Values from experiment

Experiment gives Y2SiO5 (Ce-doped) a density of 4.45 g/cm³.
Experiment gives Ce (β) a density of 6.657 g/cm³.
Experiment gives SiO2 (amorphous, fused silica, 298 K) a density of 2.203 g/cm³.
Experiments find that NaCaB5O6(OH)6(H2O)5 (ulexite, from specific gravity) has a density of 1.95 g/cm³.
Experiments find that Hg (body-centred tetragonal, phase obtained after pressure, 77 K) has a density of 14.77 g/cm³.
Experiment gives Al(OH)3 (powder, gibbsite, specific gravity, typical commercial Bayer product) a density of 2.42 g/cm³.
Experiment gives V2C (hexagonal L'3, calculated from lattice constants) a density of 5.62 g/cm³.
Experiment gives Fe (cubic, 293 K) a density of 7.86 g/cm³.
Experiment gives Mo(PO3)6 (273 K) a density of 3.28 g/cm³.
Experiment gives U6O17(H2O)10 (ianthinite, calculated from X-ray cell) a density of 4.99 g/cm³.
Experiments find that PbMoO4 (wulfenite, tetragonal) has a density of 6.816 g/cm³.
Experiments find that Cu (specific gravity, rounded to integer) has a density of 9 g/cm³.
Experiment gives CrSi2 (hexagonal) a density of 4.91 g/cm³.
Experiment gives S (orthorhombic, specific gravity of mineral) a density of 2.1 g/cm³.
Experiments find that CoAsS (Pa-3, cobaltite) has a density of 6.33 g/cm³.
Experiment gives NaAlSiO4 (P63, nepheline) a density of 2.6 g/cm³.